Experimental results

composition & method & superconducting temperature [K] \\
\hline
Nb3Si (P42/n, Ti3P type) & experiment & 0.3 \\
La3Ni2B2N3 & experiment & 12 \\
V0.5Ti0.5 (polycrystal, bcc, as cast) & experiment & 7.8 \\
Hg0.15Pb0.85 (approximate value) & experiment & 6.75 \\
Tl2Ba2CaCu2O8 (approximate value) & experiment & 108 \\
TaN (ε, hexagonal B35) & experiment & 1.8 \\
Ir4Si10Y5 (tP38 (Co4Sc5Si10 type)) & experiment & 3.1 \\
TaN (film) & experiment & 4.84 \\
KHg & experiment & 0.98 \\
CsC4 (graphite intercalation compound, made by high-pressure melting) & experiment & 6 \\
NbBe2 (cubic) & experiment & 2.15 \\
Bi (amorphous) & experiment & 6.2 \\
Gd0.7Yb0.3Ba2Cu3O7 (ceramic, orthorhombic YBa2Cu3O7-x type, oxygen content 7-x, x not stated; nominal composition) & experiment & 87 \\
YBa2Cu3O7 (approximate value) & experiment & 89 \\
LaIr2 (Laves) & experiment & 0.5 \\
Ti24Hf6Nb70 & experiment & 9.7 \\